Laboratory data

[experimental] Mg3Ca(CO3)4 (huntite, 298 K): formation enthalpy = -4548 kJ/mol
[experimental] BeSO4 (alpha): formation enthalpy = -1205.2 kJ/mol
[experimental] Li2O (cubic): formation enthalpy = -599 kJ/mol
[experimental] CdSeO4(H2O) (298.15 K): formation enthalpy = -943.05 kJ/mol